Experimental results

Eu(IO3)3 (calculated X-ray density) | measured | density 5.65 g/cm³
KBrO3 | measured | density 3.3 g/cm³
AlTh2 (I4/mcm, CuAl2 type (C16), calculated from measured cell) | measured | density 9.63 g/cm³
Co (288 to 293 K) | measured | density 8.71 g/cm³
HF (solid, 176 K) | measured | density 1.66 g/cm³
Te4O9 (R-3) | measured | density 5.9 g/cm³
MgGa2O4 (spinel) | measured | density 5.298 g/cm³
Se (gray, hexagonal, 293 K) | measured | density 4.81 g/cm³